Reported measurements

Researchers measured HgBa2CuO4 (polycrystal) and found that its superconducting temperature is 95 K.
Researchers measured YBa2Cu3O6.58 (Pmmm, orthorhombic) and found that its superconducting temperature is 56 K.
Researchers measured Re0.76V0.24 (D8_b) and found that its superconducting temperature is 4.5 K.
Researchers measured YBa2Cu3O6.9 and found that its superconducting temperature is 92 K.